Reported measurements

According to lab measurements, Si (negative-U center, for B interstitial) has a defect level below the conduction band of 0.15 eV.
According to lab measurements, InP (film, donor, low-temperature-grown, tentative assignment, for P antisite (P on In site)) has a defect level below the conduction band of 0.38 eV.
According to lab measurements, GaP (double donor, 0/+ level, PP4 centre seen in ESR, possibly paired with another defect, for P antisite) has a defect level below the conduction band of 0.6 eV.
In the laboratory, Si (donor, for Sb) shows a defect level below the conduction band of 0.039 eV.
According to lab measurements, Si (quenched, float zone, for Pt) has a defect level below the conduction band of 0.3 eV.
According to lab measurements, C (Fd-3m, diamond, deep donor, isolated substitutional N, for N) has a defect level below the conduction band of 1.7 eV.
According to lab measurements, Si (electron trap, n-type, metastable, after annealing, for Ru-vacancy complex) has a defect level below the conduction band of 0.58 eV.
In the laboratory, Si (nitrogen-related level, as-grown float-zone n-type, for N) shows a defect level below the conduction band of 0.2 eV.